Reported measurements

## C (P63/mmc, graphite, 298 K)
Lab-measured results
heat capacity: 2.1 cal/(mol K)

## Rb2Si2O5 (298 K)
Lab-measured results
heat capacity: 41 cal/(mol K)

## Co(NH3)6I3 (298 K)
Lab-measured results
heat capacity: 74 cal/(mol K)

## Re2O7 (298 K)
Lab-measured results
heat capacity: 40 cal/(mol K)

## Si (average over range, 273 to 303 K)
Lab-measured results
heat capacity: 4.8 cal/(mol K)

## AlBr3 (298 K)
Lab-measured results
heat capacity: 24 cal/(mol K)

## ZrC (298.15 K)
Lab-measured results
heat capacity: 9 cal/(mol K)

## MgCl2(H2O)6 (292 to 342 K)
Lab-measured results
heat capacity: 77 cal/(mol K)

## Sb (rhombohedral, 293.2 K)
Lab-measured results
heat capacity: 6.1 cal/(mol K)

## Eu (Im-3m, bcc, 298 K)
Lab-measured results
heat capacity: 6.4 cal/(mol K)

## Mg2SiO4 (Pnma, olivine, 298 K)
Lab-measured results
heat capacity: 28 cal/(mol K)

## SmS (293 K)
Lab-measured results
heat capacity: 14 cal/(mol K)